When Ba2NaNb5O15 is measured, the piezoelectric coefficient d32 is -6 pC/N.